Experimental results

(Mg0.91Fe0.081)2SiO4 (olivine, 298 K) was studied experimentally, and its density equals 3.316 g/cm³.
As measured, MnO(OH) (feitknechtite (β), measured specific gravity) is found to have a density of 3.8 g/cm³.
As measured, BaB12H12(H2O)6 (Cmcm) is found to have a density of 1.675 g/cm³.
As measured, FeS2 (Pa-3, pyrite, specific gravity of natural mineral) is found to have a density of 5 g/cm³.
Mg2B2O5 (whiskers) was studied experimentally, and its density equals 2.91 g/cm³.
K3B3O6(H2O)4 (directly measured density, 298 K) was studied experimentally, and its density equals 2.25 g/cm³.
Ca0.52Na0.48Al1.52Si2.48O8 (labradorite, triclinic, given as specific gravity) was studied experimentally, and its density equals 2.69 g/cm³.
As measured, Cr is found to have a density of 7.148 g/cm³.
LiMnPO4 (theoretical (crystallographic) density) was studied experimentally, and its density equals 3.4 g/cm³.
Se (gray selenium) was studied experimentally, and its density equals 4.8 g/cm³.
Pb (polycrystal, electrodeposited, 99.96 to 99.99% Pb) was studied experimentally, and its density equals 11.34 g/cm³.
As measured, ZrF4(H2O)3 (P-1) is found to have a density of 2.792 g/cm³.
K2Mg2(SO4)3 (langbeinite) was studied experimentally, and its density equals 2.828 g/cm³.
TaC (Fm-3m, NaCl type) was studied experimentally, and its density equals 14.48 g/cm³.
ZnSO4(H2O)7 (P212121, orthorhombic) was studied experimentally, and its density equals 1.957 g/cm³.
As measured, C (diamond, manufactured, semiconducting) is found to have a density of 3.5 g/cm³.
As measured, TiO2 (brookite) is found to have a density of 4 g/cm³.
MnTiO3 (MnTiO3-II (LiNbO3 structure)) was studied experimentally, and its density equals 4.68 g/cm³.
As measured, V (X-ray density, 298 K) is found to have a density of 6.117 g/cm³.
Ag2Pb22Sb20S53 (tubulite, monoclinic, calculated from X-ray cell) was studied experimentally, and its density equals 6.05 g/cm³.
MnFe2(PO4)2(OH)2(H2O)8 (laueite) was studied experimentally, and its density equals 2.46 g/cm³.
CaHPO4(H2O)2 (C2/c, brushite) was studied experimentally, and its density equals 2.317 g/cm³.
Zr0.7212Yb0.2788O1.8606 (Fm-3m, fluorite) was studied experimentally, and its density equals 7.039 g/cm³.
As measured, Ba(Mn0.33Ta0.67)O3 (perovskite-type) is found to have a density of 7.737 g/cm³.
As measured, Te (solid at melting point, 725 K) is found to have a density of 6.1 g/cm³.
BaSO4 (288 K) was studied experimentally, and its density equals 4.5 g/cm³.
CaMgSi2O6 (diopside, specific gravity) was studied experimentally, and its density equals 3.29 g/cm³.
RbAl(SO4)2(H2O)12 was studied experimentally, and its density equals 1.89 g/cm³.
As measured, Tl2TeO4 (291 K) is found to have a density of 6.76 g/cm³.
As measured, Ba3Sn2S7 (monoclinic, calculated from lattice parameters) is found to have a density of 4.21 g/cm³.
Pd8Sb2.5As0.5 (mertieite-II, calculated from X-ray cell) was studied experimentally, and its density equals 11.2 g/cm³.
As measured, P2S5 (printed as specific gravity, 293 K) is found to have a density of 2.03 g/cm³.